Experimental results

- V2O3 (monoclinic low-temperature phase): magnetic order (experimental) antiferromagnetic
- CoCr2O4 (spinel, conical spiral): magnetic order (experimental) ferrimagnetic